It takes approximately 10.6 eV to lift an electron across the bandgap of beryllium oxide. Ba5Ta4O15 has a bandgap of 3.9 eV.